{"formula": "Na2WO4(H2O)2 (4f7/2, for W)", "source": "experimental", "core-level binding energy [eV]": 36.4}
{"formula": "CuO (2p3/2, referenced to adventitious C 1s at 284.9 eV, for Cu)", "source": "experimental", "core-level binding energy [eV]": 933.7}
{"formula": "P (2p3/2, for P)", "source": "experimental", "core-level binding energy [eV]": 130.2}
{"formula": "Sb (M3 (3p3/2), for Sb)", "source": "experimental", "core-level binding energy [eV]": 766}
{"formula": "Zn (2p1/2, for Zn)", "source": "experimental", "core-level binding energy [eV]": 1044}
{"formula": "Dy2O3 (5p, for Dy)", "source": "experimental", "core-level binding energy [eV]": 26}
{"formula": "Sm2SrAl2O7 (powder, 1s, Sr-O component, for O)", "source": "experimental", "core-level binding energy [eV]": 530.1}
{"formula": "FeAsS (powder, arsenopyrite, As-Fe component, line not stated; surface oxidised at pH 11, for As)", "source": "experimental", "core-level binding energy [eV]": 41.07}
{"formula": "Ni (3s, for Ni)", "source": "experimental", "core-level binding energy [eV]": 111}
{"formula": "Nb (Nb 3d5/2, for Nb)", "source": "experimental", "core-level binding energy [eV]": 202.4}
{"formula": "Ni (M3 edge (3p3/2), for Ni)", "source": "experimental", "core-level binding energy [eV]": 66.2}
{"formula": "Li (1s, for Li)", "source": "experimental", "core-level binding energy [eV]": 55.6}
{"formula": "Ru (Ru 3d5/2, for Ru)", "source": "experimental", "core-level binding energy [eV]": 280}
{"formula": "Na2Fe(NO)(CN)5 (Fe 2p3/2, for Fe)", "source": "experimental", "core-level binding energy [eV]": 711}
{"formula": "NiO (2p3/2, higher-energy component of double peak, C 1s at 284.6 eV, for Ni)", "source": "experimental", "core-level binding energy [eV]": 855.6}
{"formula": "Cs (3p1/2, for Cs)", "source": "experimental", "core-level binding energy [eV]": 1065}
{"formula": "Yb (4d5/2, for Yb)", "source": "experimental", "core-level binding energy [eV]": 182}
{"formula": "Tl (O5 (5d5/2), for Tl)", "source": "experimental", "core-level binding energy [eV]": 13}
{"formula": "MnO2 (α, 2p1/2, H+ form, for Mn)", "source": "experimental", "core-level binding energy [eV]": 654}
{"formula": "Ni(OH)2 (β, 2p1/2, for Ni)", "source": "experimental", "core-level binding energy [eV]": 873.8}
{"formula": "K2HAsO4 (powder, 2p3/2, relative to vacuum, charging-corrected with C 1s = 290.0 eV, for K)", "source": "experimental", "core-level binding energy [eV]": 297.8}
{"formula": "KI (2s, for K)", "source": "experimental", "core-level binding energy [eV]": 378.5}
{"formula": "V2O5 (O 1s, for O)", "source": "experimental", "core-level binding energy [eV]": 530}
{"formula": "SrMn0.98Fe0.02O3 (P63/mmc, powder, hexagonal, 2p1/2, Mn4+ component, for Mn)", "source": "experimental", "core-level binding energy [eV]": 655.5}